Reported measurements

[measured] Al57Fe15Si28 (τ4, tetragonal): unit cell = c = 9.41 Å
[measured] (NH4)2NaMnF6 (I4/mmm, tetragonal distorted elpasolite): unit cell = a = 5.915 Å, c = 8.74 Å
[measured] B (tetragonal, 298 K): unit cell = a = 8.8 Å, c = 5.05 Å
[measured] MnGeO3 (orthopyroxene (enstatite type)): unit cell = c = 5.48 Å
[measured] YbB12 (Fm-3m, UB12 type): unit cell = a = 7.469 Å
[measured] Gd2SiO5 (monoclinic): unit cell = a = 9.111 Å
[measured] (NH4)2SO4 (paraelectric, orthorhombic Pnam, 298 K): unit cell = a = 7.783 Å, b = 10.594 Å, c = 5.975 Å
[measured] SiC (P63mc, 6H): unit cell = a = 3.075 Å, c = 15.06 Å
[measured] NH4Cl (solid): unit cell = a = 3.9 Å
[measured] RuI3 (hexagonal): unit cell = a = 6.982 Å, c = 6.231 Å
[measured] Zr4Pt2N (Fd-3m, eta (filled Ti2Ni type)): unit cell = a = 12.43 Å
[measured] Li3Na3P6O18(H2O)12 (R-3c, hexagonal setting, Z = 6): unit cell = a = 10.474 Å, c = 41.68 Å
[measured] Au25Ge4Sn11Te60 (powder, cubic, laser-crystallized sputtered film, scraped off, 300 K): unit cell = a = 2.995 Å
[measured] CrY2Se4 (orthorhombic): unit cell = a = 7.27 Å, b = 11.7 Å, c = 6 Å
[measured] Br2 (orthorhombic): unit cell = a = 6.67 Å
[measured] Cs3Ir(NO2)6 (cubic): unit cell = a = 11.17 Å
[measured] LaH2 (cubic, 0 K): unit cell = a = 5.663 Å
[measured] Ni0.4Mg0.6Fe2O4 (Fd-3m, ceramic, spinel, quenched from 1570 K): unit cell = a = 8.354 Å
[measured] Sn (β, tetragonal): unit cell = a = 5.831 Å, c = 3.181 Å
[measured] MnCl2: unit cell = a = 3.68 Å
[measured] MoC (Fm-3m, fcc (B1), metastable, rapidly quenched): unit cell = a = 4.278 Å
[measured] Mn3Sn (P63/mmc, Ni3Sn (D0_19) type, Sn-saturated at 475-635 C): unit cell = a = 5.674 Å, c = 4.537 Å
[measured] Cu3Sn (D0_a): unit cell = a = 5.529 Å
[measured] SiC: unit cell = a = 3.08 Å
[measured] CdO (film, nanocrystalline, sprayed from 0.1 M solution): unit cell = a = 4.711 Å
[measured] TmOOH (P-421m): unit cell = a = 5.507 Å, c = 5.364 Å
[measured] Ca2FeReO6 (double perovskite): unit cell = a = 5.41 Å, b = 5.53 Å, c = 7.69 Å
[measured] Si3N4 (powder, β): unit cell = a = 7.59 Å, c = 2.92 Å
[measured] BaRh4Sb9Ge3 (Im-3, filled skutterudite): unit cell = a = 9.197 Å
[measured] Tl (P63/mmc, α, hexagonal): unit cell = a = 3.456 Å, c = 5.525 Å
[measured] Li2Sr((Li0.68Fe0.32)N)2 (I41/amd, 293 K): unit cell = a = 3.801 Å, c = 27.586 Å
[measured] InSb (zincblende): unit cell = a = 6.479 Å